Reported measurements

Na2SO3 (298 K) by measurement -> formation enthalpy -263 kcal/mol
BiCl3 by measurement -> formation enthalpy -91 kcal/mol